Researchers measured Cu (at 206 nm) and found that its refractive index is 1.13.

Researchers measured CsFe(SO4)2(H2O)12 (at 431 nm, alum, relative to air, 293 to 297 K) and found that its refractive index is 1.4984.

Researchers measured AlAs (F-43m, at 900 nm, zincblende, approximate) and found that its refractive index is 3.

When Mg0.95Fe0.05SiO3 (at 589 nm, orthopyroxene, greatest principal value) is measured, the refractive index is 1.672.